Experimental results

Experiment gives Gd2O3 (cubic, 1273 K) a Poisson's ratio of 0.27.
Experiment gives Be3Al2Si6O18 (P6/mcc, beryl, sample of density 2.698 g/cm3, Hill average from single-crystal elastic constants, 298 K) a Poisson's ratio of 0.31.
Experiments find that MoSi2 (approximate value, 298 K) has a Poisson's ratio of 0.17.
Experiment gives Al2O3 (corundum) a Poisson's ratio of 0.22.
Experiments find that Tc (P63/mmc, hcp) has a Poisson's ratio of 0.31.
Experiments find that Al67Cu20Fe7Ru6 (icosahedral quasicrystal, 298 K) has a Poisson's ratio of 0.23.
Experiments find that MnO (isotropic aggregate average, 300 K) has a Poisson's ratio of 0.3.
Experiments find that NbO2 (tetragonal, Hill average from single-crystal constants, 296 K) has a Poisson's ratio of 0.32.